Measurements on Cu (enthalpy of sublimation to gaseous atoms) yield a cohesive energy of 340 kJ/mol.

Measurements on Eu (enthalpy of atomisation at 298 K, 298 K) yield a cohesive energy of 177.4 kJ/mol.

By experiment, one obtains for Rb (sublimation enthalpy to atoms) a cohesive energy of 80.9 kJ/mol.

Measurements on V (standard enthalpy of atomization at 25 C, most stable form, 298 K) yield a cohesive energy of 502 kJ/mol.

By experiment, one obtains for LaP a cohesive energy of 1050 kJ/mol.

Measurements on Re (enthalpy of atomization from standard state, 298 K) yield a cohesive energy of 776 kJ/mol.

By experiment, one obtains for Dy (atomisation enthalpy) a cohesive energy of 290.4 kJ/mol.

By experiment, one obtains for S (sublimation enthalpy to atoms) a cohesive energy of 277.2 kJ/mol.

Measurements on Mn (enthalpy of atomisation at 298 K, 298 K) yield a cohesive energy of 283 kJ/mol.

Measurements on Zn (atomisation enthalpy at 298 K, 298 K) yield a cohesive energy of 130 kJ/mol.

Measurements on Bi (standard enthalpy of atomisation from the element's standard state, not 0 K energy) yield a cohesive energy of 208 kJ/mol.

By experiment, one obtains for Ni (atomisation enthalpy) a cohesive energy of 430 kJ/mol.

Measurements on Ge (standard enthalpy of atomisation from the element's standard state, not 0 K energy) yield a cohesive energy of 372 kJ/mol.

By experiment, one obtains for Re (enthalpy of atomisation, 298 K) a cohesive energy of 791 kJ/mol.

By experiment, one obtains for Ru (atomization enthalpy at 298 K, not 0 K, 298 K) a cohesive energy of 650.6 kJ/mol.

By experiment, one obtains for Al2O3 (enthalpy of atomisation at 298.15 K, 298 K) a cohesive energy of 3076 kJ/mol.

Measurements on Al (heat of sublimation at 25 C, 298 K) yield a cohesive energy of 321.9 kJ/mol.

Measurements on Ga (atomisation enthalpy at 298 K from standard-state element, 298 K) yield a cohesive energy of 271.96 kJ/mol.

By experiment, one obtains for Be (enthalpy of atomisation) a cohesive energy of 324.3 kJ/mol.

Measurements on Ge (atomisation enthalpy at 298 K, from standard state, 298 K) yield a cohesive energy of 377 kJ/mol.

Measurements on Hf (standard atomisation enthalpy) yield a cohesive energy of 669 kJ/mol.

Measurements on Li (atomisation enthalpy at 298 K, 298 K) yield a cohesive energy of 161 kJ/mol.

By experiment, one obtains for Sm (standard enthalpy of atomisation) a cohesive energy of 203 kJ/mol.

By experiment, one obtains for S (atomization enthalpy of standard state, 298 K) a cohesive energy of 277 kJ/mol.